Researchers measured Mg0.9Fe0.1SiO3 (bronzite, 298 K) and found that its thermal conductivity is 4.12 W/(m K). When Cr2GeC (lattice part, RRR 11.5, 298 K) is measured, the thermal conductivity is 10 W/(m K).